Measured properties

| composition | effective paramagnetic moment [μB], experimental |
|---|---|
| Fe0.005Co0.995Sb3 (skutterudite, nominal Fe content, for Fe) | 0.654 |
| Ag(TaF6)2 (approximate, magnetically dilute down to 13 K, for Ag) | 1.95 |
| Eu2O3 (for Eu) | 3.36 |
| DyH2.97 (polycrystal, for Dy) | 9.5 |
| SmBa2Cu3O7 (for Sm) | 0.73 |
| MoCl5 (for Mo) | 1.52 |
| NiCl2(H2O)6 (from Curie-Weiss law, for Ni) | 3.11 |
| Tb2PdSi3 (for Tb) | 9.7 |
| Mn(NO3)2(H2O)2 (powder, for Mn, 298 K) | 6 |
| PrCu2Si2 (for Pr) | 3.41 |
| CsNiCl3 (for Ni) | 3.41 |
| EuFe4P12 (Im-3, filled skutterudite, for Eu) | 6.2 |
| Er2O2Bi (polycrystal, for Er) | 9.9 |
| Ho (hcp, for Ho) | 10.8 |
| PdF2 (cubic (fluorite-type), for Pd) | 2 |
| DyBa2Cu3O7 (orthorhombic YBa2Cu3O7 type, as prepared, oxygen content 7-y, for Dy) | 10.45 |
| YbNi2B2C (Curie-Weiss fit, for Yb, 150 to 300 K) | 4.4 |
| TmNi2B2C (powder, for Tm, 200 to 300 K) | 7.54 |
| MgAl1.2Mn0.8O4 (cubic spinel, for Mn) | 5.11 |
| LiNiPO4 (Pnma, orthorhombic, for Ni) | 3.35 |
| MoF4 (for Mo, 298 K) | 2.3 |
| Nd (α, for Nd, 298 K) | 3.45 |
| K3CoF6 (for Co) | 5.3 |
| Gd3Co11B4 (P6/mmm, for Co) | 3.27 |